Measured properties

## KMnO4 (orthorhombic)
Measured results
unit cell: a = 9.105 Å

## MnV2O6 (MnV2O6 II, disordered alpha-PbO2 type, high-pressure phase, made at 65 kbar and 800 C)
Measured results
unit cell: a = 4.583 Å, b = 5.597 Å, c = 4.874 Å

## Zn(H2O)6SnF6 (S6_1)
Measured results
unit cell: a = 9.73 Å, c = 10.21 Å

## AgZn (β, cI2)
Measured results
unit cell: a = 3.15 Å

## Fe2Ti3O9 (pseudorutile)
Measured results
unit cell: a = 2.872 Å, c = 4.594 Å

## Mg0.9Mn0.1Fe2O4 (Fd-3m, ceramic, spinel, quenched from 1000 C)
Measured results
unit cell: a = 8.403 Å

## PbLa2S4 (I-43d, cubic, Th3P4 type)
Measured results
unit cell: a = 8.767 Å

## Mg3As2 (P-3m1, hexagonal high-temperature modification)
Measured results
unit cell: a = 4.26 Å, c = 6.738 Å

## CrBe2 (P63/mmc, MgZn2 type)
Measured results
unit cell: a = 4.239 Å, c = 6.919 Å

## Au0.7498Cd0.2502 (α1, tetragonal (distorted fcc), annealed and quenched, no ordering observed)
Measured results
unit cell: a = 4.116 Å, c = 4.131 Å

## Bi2O3 (Fm-3m, powder, δ, defect fluorite, 1023 K)
Measured results
unit cell: a = 5.649 Å

## Co3S4 (Fd-3m, linnaeite, spinel)
Measured results
unit cell: a = 9.457 Å

## BaSb2Se4 (P2_1/n setting)
Measured results
unit cell: a = 9.23 Å, b = 20.76 Å, c = 8.55 Å

## Hg2GeSe3 (cubic)
Measured results
unit cell: a = 11.034 Å

## Gd3Sc2Ga3O12 (Ia-3d, garnet, Cr,Nd-doped)
Measured results
unit cell: a = 12.57 Å

## AgBiSe2 (R-3m, CsCl2I type, 513 K)
Measured results
unit cell: a = 4.164 Å, c = 19.791 Å

## RuSr2YCu2O8 (P4/mbm, oxygen-deficient)
Measured results
unit cell: c = 11.518 Å

## RhTe2 (P-3m1, CdI2 type, high-temperature form)
Measured results
unit cell: a = 3.92 Å, c = 5.41 Å

## CuZn (Pm-3m, β, CsCl type)
Measured results
unit cell: a = 2.948 Å

## Pt0.826Rh0.174 (Fm-3m, fcc, Pt-10% Rh, taken as weight percent, 296 K)
Measured results
unit cell: a = 3.902 Å

## Ni2Al3 (P-3m1, D5_13)
Measured results
unit cell: a = 4.036 Å, c = 4.897 Å

## TiCl3 (γ)
Measured results
unit cell: a = 6.14 Å, c = 17.4 Å

## TbOs2 (P63/mmc, MgZn2 type (C14))
Measured results
unit cell: a = 5.314 Å, c = 8.802 Å

## La4(GeS2O2)3 (trigonal)
Measured results
unit cell: a = 16.828 Å, c = 8.414 Å

## Sm (rhombohedral, hexagonal axes)
Measured results
unit cell: a = 3.626 Å, c = 26.18 Å

## Cs2SeO4 (orthorhombic)
Measured results
unit cell: a = 6.462 Å, b = 11.25 Å, c = 8.39 Å

## CuBrSe3 (orthorhombic)
Measured results
unit cell: a = 14.344 Å, b = 7.678 Å, c = 4.469 Å

## Ni2Ho7Si6O23(OH)3 (R3c)
Measured results
unit cell: a = 10.47 Å, c = 36.34 Å

## Pb5Sb4S11 (α, monoclinic, mineral boulangerite)
Measured results
unit cell: c = 8.079 Å

## LiCl (calculated from density assuming 4 formula units per cubic cell, Avogadro number 6.2e23)
Measured results
unit cell: a = 5.11 Å

## CaCO3 (orthorhombic)
Measured results
unit cell: a = 7.968 Å, b = 5.741 Å, c = 4.958 Å

## SnNLa3 (Pm-3m, cubic antiperovskite)
Measured results
unit cell: a = 5.095 Å